By experiment, one obtains for LiF (from single-crystal elastic constants, 293 K) a bulk modulus of 62 GPa.

Measurements on BeO (hexagonal, from single-crystal elastic constants) yield a bulk modulus of 250 GPa.

By experiment, one obtains for Eu (polycrystal, 300 K) a bulk modulus of 10 GPa.

By experiment, one obtains for Ta a bulk modulus of 193 GPa.

By experiment, one obtains for Au a bulk modulus of 173 GPa.

Measurements on Zn(CN)2 (zero-pressure value, interpenetrated phase) yield a bulk modulus of 34 GPa.

By experiment, one obtains for MgSiO3 (R-3, ilmenite structure, adiabatic, 298 K) a bulk modulus of 212 GPa.

Measurements on Al2SiO5 (P-1, powder, kyanite, isothermal; pressure derivative assumed between 2 and 6) yield a bulk modulus of 183 GPa.

Measurements on Mg0.9804In0.0196 (hexagonal, derived from measured stiffnesses, Voigt and Reuss averages equal, 78 K) yield a bulk modulus of 37 GPa.

Measurements on MgAl2O4 (isothermal, 1000 K) yield a bulk modulus of 184 GPa.

Measurements on KReO4 yield a bulk modulus of 18 GPa.

Measurements on Th (zero-temperature value, 0 K) yield a bulk modulus of 58 GPa.

By experiment, one obtains for Ni80P20 (amorphous, derived from measured elastic constants, 298 K) a bulk modulus of 161 GPa.

By experiment, one obtains for Cr0.95V0.05 (Im-3m, bcc, adiabatic, 293 K) a bulk modulus of 200 GPa.

By experiment, one obtains for Al67Ti25Fe8 (Pm-3m, L1_2) a bulk modulus of 90 GPa.

By experiment, one obtains for Ho (298 K) a bulk modulus of 40 GPa.

Measurements on Fe2TiO4 (spinel) yield a bulk modulus of 121 GPa.

By experiment, one obtains for RbI (Fm-3m, rocksalt, 293 K) a bulk modulus of 11 GPa.

By experiment, one obtains for Cd (300 K) a bulk modulus of 47 GPa.

By experiment, one obtains for Na8Cl2Al2Be2Si8O24 (tugtupite) a bulk modulus of 62 GPa.

By experiment, one obtains for EuF2 (Fm-3m, fluorite, adiabatic, 300 K) a bulk modulus of 64 GPa.

By experiment, one obtains for H2O (Pn-3m, ice VII, Birch-Murnaghan fit, extrapolated to zero pressure, 300 K) a bulk modulus of 21 GPa.

Measurements on Pr (α, 298 K) yield a bulk modulus of 29 GPa.

By experiment, one obtains for CdF2 (Fm-3m, fluorite, isothermal, 295 K) a bulk modulus of 101 GPa.

Measurements on SrF2 yield a bulk modulus of 71 GPa.

By experiment, one obtains for LiF a bulk modulus of 67 GPa.

Measurements on Mg2SiO4 (adiabatic, isotropic average, 1700 K) yield a bulk modulus of 104 GPa.

By experiment, one obtains for Tl (298 K) a bulk modulus of 34 GPa.

By experiment, one obtains for NaF (Fm-3m, rocksalt, low-temperature limit) a bulk modulus of 51 GPa.

Measurements on Cu (isothermal) yield a bulk modulus of 137 GPa.

By experiment, one obtains for SrS (Fm-3m, rock-salt (B1)) a bulk modulus of 58 GPa.

By experiment, one obtains for V a bulk modulus of 162 GPa.